Values from experiment

Researchers measured Li (bcc, 298 K) and found that its linear thermal expansion coefficient is 45 10⁻⁶/K.

Researchers measured BaO (200 to 400 K) and found that its linear thermal expansion coefficient is 12.8 10⁻⁶/K.

When MoBe12 (mean, 80-1800 F, 300 to 1255 K) is measured, the linear thermal expansion coefficient is 15.1 10⁻⁶/K.

When C (Fd-3m, film, diamond, nanocrystalline CVD diamond) is measured, the linear thermal expansion coefficient is 1 10⁻⁶/K.

When SiO2 (quartz, along c, 14 K) is measured, the linear thermal expansion coefficient is 0.018 10⁻⁶/K.

When MgAl2O4 (Fd-3m, ceramic, spinel, not stated whether mean up to T, 773 K) is measured, the linear thermal expansion coefficient is 7.2 10⁻⁶/K.

When LiAlSi5O12 (polycrystal, 293 to 1273 K) is measured, the linear thermal expansion coefficient is 0.4 10⁻⁶/K.

Researchers measured Cu (polycrystal, rolled and annealed foil, typical) and found that its linear thermal expansion coefficient is 16.6 10⁻⁶/K.

When ScVO4 (I41/amd, zircon, along a, 293 to 1473 K) is measured, the linear thermal expansion coefficient is 3.9 10⁻⁶/K.

Researchers measured Gd0.8Sr0.2Co0.9Mn0.1O3 (orthorhombic perovskite, approximate value) and found that its linear thermal expansion coefficient is 24 10⁻⁶/K.

When TiB2 (along c) is measured, the linear thermal expansion coefficient is 9.2 10⁻⁶/K.

Researchers measured LaCrO3 (298 K) and found that its linear thermal expansion coefficient is 8.56 10⁻⁶/K.